Experimental results

According to lab measurements, TeCl4 (298 K) has a formation enthalpy of -323 kJ/mol.